Values from experiment

formula & method & bond length [Å] \\
\hline
SiO2 (P42/mnm, stishovite, mean, for Si-O) & experiment & 1.8 \\
CdB4O7 (mean over BO4 tetrahedra, for B-O) & experiment & 1.5 \\